Values from experiment

composition & method & unit cell \\
\hline
CrO3 (orthorhombic) & experiment & c = 4.79 Å \\
SiO2 (fibrous silica (orthorhombic), 293 K) & experiment & a = 4.7 Å, b = 5.2 Å, c = 8.4 Å \\
Al2O3 (γ, cubic) & experiment & a = 7.85 Å \\
Cu2In2O5 (powder, pseudo-orthorhombic indexing, true cell is monoclinic) & experiment & a = 24.62 Å, b = 10.54 Å, c = 3.28 Å \\
NaAl3(PO4)2(OH)4 (brazilianite, monoclinic) & experiment & b = 10.15 Å \\
NaZnPO4(H2O) (P6122, CZP) & experiment & a = 10.48 Å, c = 15.09 Å \\
Th2Se5 (P42/nmc, tetragonal) & experiment & a = 5.63 Å \\
In2O3 (bcc) & experiment & a = 10.11 Å \\
Al18Mg3Cr2 (fcc) & experiment & a = 14.53 Å \\
Cu2CdGeSe4 (wurtz-stannite, 300 K) & experiment & a = 8.08 Å, b = 6.88 Å, c = 6.6 Å \\
Dy5Al14Si (R-3m, powder, BaPb3 type) & experiment & a = 6.15 Å, c = 20.98 Å \\
Zn0.15Fe2.85O4 (Fd-3m, powder, spinel, fine-grained, crystallites about 60 nm) & experiment & a = 8.4 Å \\